Measured properties

Pb | lab-measured | work function 3.97 eV
Sn | lab-measured | work function 4.11 eV
Au (polycrystal, Richardson value with fitted prefactor) | lab-measured | work function 5.4 eV
W (thermionic cathode material) | lab-measured | work function 4.54 eV
In2Se3 | lab-measured | work function 4.3 eV
YSi2 | lab-measured | work function 3 eV
Ir ((100) face, (5x1) reconstructed surface) | lab-measured | work function 6 eV
Ge | lab-measured | work function 4.58 eV
Ir (typical value) | lab-measured | work function 5.6 eV
Ni ((100) face) | lab-measured | work function 4.9 eV
Cs | lab-measured | work function 2.15 eV
Mn (mean of literature values, surface cleanliness less certain) | lab-measured | work function 3.95 eV
Ti ((0001) face, hcp) | lab-measured | work function 4.45 eV
Mo (polycrystal, average over exposed faces, mean of several experiments) | lab-measured | work function 4.25 eV
SrB6 (thermionic emitter) | lab-measured | work function 2.67 eV
CdS (P63mc, wurtzite, n-type) | lab-measured | work function 4.4 eV
Al (face-centered cubic) | lab-measured | work function 4.2 eV
Pb (mean of literature values) | lab-measured | work function 4.02 eV
ZnO | lab-measured | work function 4.6 eV
Nb ((310) face) | lab-measured | work function 4.18 eV
Ca | lab-measured | work function 2.91 eV
Rb | lab-measured | work function 2.05 eV
Ir (one particular crystal face) | lab-measured | work function 5.67 eV
Zn (polycrystal, flagged as not well substantiated) | lab-measured | work function 4.33 eV